When Co0.7Ni0.3 (cubic binder phase, zero W and C content) is measured, the unit cell is a = 3.54 Å.

Researchers measured Fe3.2Ge2 (P63/mmc, β) and found that its unit cell is a = 4 Å, c = 5.01 Å.

When SrCoO3 (hexagonal) is measured, the unit cell is a = 5.49 Å, c = 4.2 Å.

Researchers measured H2O (Pn-3m, ice VII, metastable at atmospheric pressure, 110 K) and found that its unit cell is a = 3.41 Å.

Researchers measured Gd2Te3 (Sb2S3 type) and found that its unit cell is a = 11.96 Å, b = 4.29 Å, c = 11.75 Å.

Researchers measured Al4.67Si1.17P0.17O9.76 (mullite type) and found that its unit cell is a = 7.57 Å, b = 7.7 Å, c = 2.89 Å.

Researchers measured Cs (Im-3m, A2 (bcc), 173 K) and found that its unit cell is a = 6.08 Å.

Researchers measured Co9S8 (Fm-3m, actual composition Co8.85S8) and found that its unit cell is a = 9.92 Å.

When LiCoO2 (R-3m, powder, layered α-NaFeO2 type (HT), hydrothermally synthesised) is measured, the unit cell is a = 2.82 Å, c = 14.05 Å.

Researchers measured CdHo2S4 (Fd-3m, spinel) and found that its unit cell is a = 11.17 Å.

Researchers measured PbFe12O19 (P63/mmc, magnetoplumbite, 298 K) and found that its unit cell is a = 5.9 Å, c = 23.09 Å.

Researchers measured InSe (9R, undoped, melt-grown) and found that its unit cell is c = 76 Å.

Researchers measured Sb2Te3 (R-3m, tetradymite type, hexagonal axes) and found that its unit cell is a = 4.25 Å, c = 30.4 Å.

Researchers measured CuCl (F-43m, γ, zinc blende, 298 K) and found that its unit cell is a = 5.42 Å.

Researchers measured SrZn5 (orthorhombic, Pmcn setting) and found that its unit cell is a = 5.32 Å, b = 6.72 Å, c = 13.15 Å.

Researchers measured BN (P63/mmc, hexagonal, h-BN, 297 K) and found that its unit cell is a = 2.51 Å.

Researchers measured YPO4 (I41/amd, xenotime) and found that its unit cell is a = 6.88 Å, c = 6.03 Å.

When CuInGeS4 (tetragonal) is measured, the unit cell is c = 10.04 Å.

When Bi2Sr2CaCu2O8.180 (film, 3e+21 carriers per cm³, overdoped; oxygen content inferred from Tc) is measured, the unit cell is c = 30.78 Å.

When Cu2FeSnS4 (tetragonal (stannite)) is measured, the unit cell is a = 5.44 Å.

Researchers measured ZnAs2 (monoclinic) and found that its unit cell is a = 9.28 Å, b = 7.68 Å, c = 8.03 Å.

When HfS0.5Se1.5 (P-3m1, CdI2 type) is measured, the unit cell is a = 3.71 Å, c = 6.08 Å.

When MnCl2 (R-3m, CdCl2 type) is measured, the unit cell is c = 17.47 Å.

Researchers measured Ti (Im-3m, β (bcc)) and found that its unit cell is a = 3.33 Å.

Researchers measured FeSe (P4/nmm, tetragonal) and found that its unit cell is a = 3.77 Å, c = 5.52 Å.

When Be3N2 (cubic) is measured, the unit cell is a = 8.14 Å.

When Cu2BaSnSe4 (orthorhombic) is measured, the unit cell is b = 11.19 Å.

Researchers measured NaCr(SO4)2(H2O)12 (Pa-3, alum) and found that its unit cell is a = 12.4 Å.

When La (Fm-3m, fcc, 298 K) is measured, the unit cell is a = 5.29 Å.

When BeCo (cP2) is measured, the unit cell is a = 2.62 Å.

Researchers measured DyNiIn (P-62m, Fe2P type) and found that its unit cell is a = 7.46 Å, c = 3.72 Å.

Researchers measured La3Ni2Ga2 and found that its unit cell is a = 5.75 Å, b = 8.21 Å, c = 13.48 Å.